formula, source, thermal conductivity [W/(cm K)]
Ni (fcc), experimental, 0.83
"GaN (P63mc, 2H wurtzite)", experimental, 2.5
"NaCl (Fm-3m, rocksalt, 298 K)", experimental, 0.071
"Y3Al5O12 (garnet, 293 K)", experimental, 0.13
"HgSe (6e+18 carriers per cm³, total, n-type, 100 K)", experimental, 0.099
"Mg2SiO4 (ceramic, forsterite, 4.4% porosity, fired with clay and BaCO3 additions, 901.2 K)", experimental, 0.033
BeO (293 K), experimental, 2.2
AgFeSe2, experimental, 0.03
"KH2PO4 (along c, 114 K)", experimental, 0.027
"NbGe2 (P6222, CrSi2 type, 298 K)", experimental, 0.31
Ga0.5In0.5As (lattice part), experimental, 0.05
"SiC (ceramic, sintered with about 1% Be additive, 298 K)", experimental, 2.7